Band-gap energy
- ScP: 1.1 eV
- LaPO4: 8.7 eV